{"formula": "C (film, diamond, donor, ground state 1s(A1); measured transition energies plus effective-mass binding energies of excited p states, for P)", "source": "experimental", "defect level below the conduction band [meV]": 604}
{"formula": "GaAs (-/0 level, n-type, for As vacancy)", "source": "experimental", "defect level below the conduction band [meV]": 30}